Values from experiment

- Pb5(AsO4)3Cl (at 589 nm, mimetite, along c, 298 K): refractive index (lab-measured) 2.118
- Mg2B6O11(H2O)15 (P21/c, at 589 nm, inderite, least principal value): refractive index (lab-measured) 1.488
- Mg6Cr2(OH)16CO3(H2O)4 (stichtite, single tabulated value): refractive index (lab-measured) 1.542
- Pb3(PO4)2: refractive index (lab-measured) 1.97
- PbCO3 (Pnma, at 589 nm, cerussite, least principal value): refractive index (lab-measured) 1.803
- Al4(SO4)(OH)10(H2O)5 (at 589 nm, felsöbanyaite, along c): refractive index (lab-measured) 1.533
- Mg2SiO4 (Pnma, at 589 nm, olivine, natural olivine, 0 at.% Fe, greatest principal value): refractive index (lab-measured) 1.671
- KAlSi3O8 (P-1, at 589 nm, microcline, fully ordered, middle principal value): refractive index (lab-measured) 1.522